Values from experiment

Task: give the experimental result for Mg24Dy5 (β, cubic, precipitate in aged Mg alloy).
Answer: unit cell a = 11.25 Å

Q: What unit cell has been measured for Th2Ni17 (P63/mmc, Th2Ni17 type)?
A: a = 8.37 Å, c = 8.14 Å.

Q: What unit cell has been measured for NH4N3?
A: a = 8.93 Å, b = 8.64 Å, c = 3.8 Å.

Q: What unit cell has been measured for Cd14Pd72Se14 (P4/mmm, powder, TlAsPd5 type)?
A: a = 4 Å, c = 7 Å.

Q: What unit cell has been measured for Zn0.9Li0.1O (P63mc, ceramic, wurtzite, 298 K)?
A: a = 3.24 Å, c = 5.2 Å.

Q: What unit cell has been measured for Y0.84Th0.16S1.3 (Fm-3m, NaCl type)?
A: a = 5.53 Å.

Task: give the experimental result for Cu0.92Sn0.08 (303 K).
Answer: unit cell a = 3.69 Å

Task: give the experimental result for CeAuGa3 (I4/mmm, Al4Ba type).
Answer: unit cell a = 4.34 Å, c = 10.66 Å